| composition | refractive index, measured |
|---|---|
| CaAl2Si2O8 (at 589 nm, anorthite, natural, An content probably slightly below 100, least principal value) | 1.5756 |
| YAlO3 (along c) | 1.9346 |
| Y3Al5O12 (Ia-3d, at 589 nm, garnet, synthetic) | 1.833 |
| Fe3(AsO4)2(H2O)8 (at 589 nm, parasymplesite, least principal value) | 1.628 |
| Y2.97Nd0.03Al5O12 | 1.823 |
| Rb2Zn(SO4)2(H2O)6 (at 589 nm, monoclinic, least principal value) | 1.4833 |
| KH2PO4 (at 1014 nm, in the basal plane, 293 K) | 1.4954 |
| Al (at 750 nm, bulk metal) | 1.8 |
| InP (at 590.4 nm) | 3.585 |
| CeO2 (film, average over film preparations) | 2.2 |
| Se (amorphous, approximately 1-5 um wavelength) | 2.45 |
| Al (film, at 40 nm, 298 K) | 0.885 |
| InAs (film, at 4000 nm) | 3.4 |
| FePO4(H2O)2 (at 589 nm, phosphosiderite, middle principal value) | 1.7315 |
| Cu (film, at 650 nm, evaporated mirror coating) | 0.142 |
| (NH4)4P2O7(H2O)1 (at 589 nm, monoclinic, least principal value) | 1.496 |
| Se (amorphous, film, at 600 nm) | 2.922 |
| Na2SO4 (at 589 nm, single value) | 1.464 |
| BaTiO3 (hexagonal, mean index) | 2.2 |
| C (Fd-3m, at 400 nm, diamond, natural diamond) | 2.4641 |
| SiO2 (at 718.9 nm, quartz, absolute index (relative to vacuum), along c, 1038 K) | 1.5388 |
| ZnS (film, visible and near infrared) | 2.3 |
| BaFe3(AsO4)2(OH)5(H2O) (at 589 nm, dussertite, Algeria material, in the basal plane) | 1.87 |
| Sr(NO3)2 (P213, at 589 nm, cubic) | 1.5665 |
| CdTe (near the absorption edge, 298 K) | 2.7 |
| Cu2(UO2)2V2O8(OH)2(H2O)6 (P21/c, at 589 nm, sengierite, least principal value) | 1.77 |
| Ta2O5 (film, at 550 nm, e-beam evaporated or sputtered) | 2.16 |
| KBO2 (R-3c, at 589 nm, trigonal, along c) | 1.45 |
| GeS2 (orthorhombic, yellow light, greatest principal value) | 2.3 |
| GaP (F-43m, at 600 nm, zincblende, 298 K) | 3.35 |
| Cu2O (at 589 nm) | 2.787 |
| MgF2 (at 700 nm) | 1.382 |